| formula | transverse speed of sound [km/s], experimental |
|---|---|
| KAl3Si3O10(OH)2 (muscovite, displacement along [001], along [100]) | 2.19 |
| CdI2 (P-3m1, CdI2 type, Hill average of single-crystal elastic constants, 298 K) | 1.224 |
| Na0.71Ca0.29Al1.29Si2.71O8 (plagioclase, displacement along [100], along [010]) | 3.61 |
| Mg1.82Fe0.18SiO4 (Fd-3m, ringwoodite, aggregate average, 298 K) | 5.68 |
| Mg0.75Fe0.36Al1.90O4 (Fd-3m, polycrystal, spinel, Hill average from single-crystal data) | 5.01 |
| W (cubic, along [111], 298 K) | 2.81 |
| TlBr (along [111], 293 K) | 1.16 |
| SiO2 (quartz, along Y axis) | 3.9169 |